Values from experiment

Ca(UO2)2(PO4)2(H2O)10 (autunite) was studied experimentally, and its density equals 3.15 g/cm³.
MnHo2S4 (orthorhombic) was studied experimentally, and its density equals 5.71 g/cm³.
As measured, Si3N4 (ceramic, indicative value) is found to have a density of 3.1 g/cm³.
As measured, Ni is found to have a density of 8.86 g/cm³.
MgSO4(H2O)6 (C2/c, hexahydrite, monoclinic, natural mineral specimen) was studied experimentally, and its density equals 1.757 g/cm³.
As measured, RhO2 (tetragonal, 298 K) is found to have a density of 7.2 g/cm³.
As measured, Tb2O3 is found to have a density of 7.87 g/cm³.
As measured, Fe0.78Al0.22 (bcc, about 12 wt% Al, slowly cooled from 1000 C) is found to have a density of 6.723 g/cm³.
As measured, Be (fibre) is found to have a density of 1.8 g/cm³.
As measured, Er2SiO4Se (orthorhombic, calculated from lattice parameters) is found to have a density of 7.562 g/cm³.
K2Ca2Mg(SO4)4(H2O)2 (polyhalite) was studied experimentally, and its density equals 2.775 g/cm³.
MgSO4(H2O)7 (epsomite, calculated from X-ray cell) was studied experimentally, and its density equals 1.678 g/cm³.
As measured, Th (340 K) is found to have a density of 11.68 g/cm³.
SiO2 (amorphous, fibre) was studied experimentally, and its density equals 2.2 g/cm³.
As measured, Zn (P63/mmc, hcp) is found to have a density of 7 g/cm³.
MgCl2 (R-3m, chloromagnesite, calculated from cell) was studied experimentally, and its density equals 2.339 g/cm³.
As measured, NaNO3 (particle specific gravity) is found to have a density of 2.3 g/cm³.
As measured, Nd4O4Se3 (X-ray density) is found to have a density of 6.86 g/cm³.
As measured, C (graphite, theoretical (X-ray) density) is found to have a density of 2.26 g/cm³.
Ag2Hg3 (γ, cubic, calculated from cell; composition given as 56-57% Hg) was studied experimentally, and its density equals 13.65 g/cm³.
CrGa2S4 (Fd-3m, spinel) was studied experimentally, and its density equals 4.31 g/cm³.
C (Fd-3m, diamond, natural) was studied experimentally, and its density equals 3.52 g/cm³.
As measured, MgPtBr6(H2O)12 is found to have a density of 2.802 g/cm³.
As measured, Ni (approximate, specific gravity relative to water at 39 F) is found to have a density of 8.9 g/cm³.
KN5 (150 K) was studied experimentally, and its density equals 2.002 g/cm³.
As measured, Al6Si2O13 (Pbam, mullite) is found to have a density of 3.2 g/cm³.
NH4ClO4 (solid, 288 to 298 K) was studied experimentally, and its density equals 1.95 g/cm³.
As measured, Mn3(AsO3)2 (armangite, calculated from X-ray cell) is found to have a density of 4.47 g/cm³.
As measured, CsZnTbSe3 (orthorhombic, X-ray density, 153 K) is found to have a density of 5.493 g/cm³.
Cu2ZnSiSe4 (orthorhombic wurtz-stannite, calculated from X-ray cell) was studied experimentally, and its density equals 5.25 g/cm³.
As measured, Be2SiO4 (R-3, phenakite, specific gravity of natural gem) is found to have a density of 2.95 g/cm³.
Al3(PO4)(SO4)2(OH)2(H2O)14 (rossiantonite, triclinic, calculated from X-ray cell) was studied experimentally, and its density equals 1.958 g/cm³.